Laboratory data

compound & method & refractive index \\
\hline
Ba2NaNb5O15 (greatest principal value) & experiment & 2.2573 \\
InAs (at 5000 nm) & experiment & 3.46 \\
MgCO3(H2O)5 (at 589 nm, lansfordite, greatest principal value) & experiment & 1.508 \\
Au (film, at 1938 nm) & experiment & 0.92 \\
CsBF4 (at 589 nm, middle principal value) & experiment & 1.36 \\
KFe3H8(PO4)6(H2O)6 (at 589 nm, along c) & experiment & 1.601 \\
Zn5CaFe2(AsO4)6(H2O)14 (at 589 nm, fahleite, middle principal value) & experiment & 1.631 \\
Si (at 2437.3 nm, 299 K) & experiment & 3.4408 \\
P2O5 (at 589 nm, orthorhombic, middle principal value) & experiment & 1.578 \\
K3Na(SO4)2 (at 589 nm, aphthitalite, along c) & experiment & 1.492 \\
Na2BeSi2O6 (Fdd2, at 589 nm, chkalovite, greatest principal value) & experiment & 1.549 \\
SiO (film, at 550 nm) & experiment & 1.9 \\
LiOH (P4/nmm, at 589 nm, tetragonal (B10), along c) & experiment & 1.4521 \\
ZrO2 & experiment & 2.173 \\
CaF2 (polycrystal, at 2000 nm, fluorite) & experiment & 1.42 \\
Fe2SiO4 (at 589 nm, fayalite, least principal value) & experiment & 1.824 \\